Measured properties

- GaAs (lightly doped, 300 K): electron mass (experimental) 0.07 m_e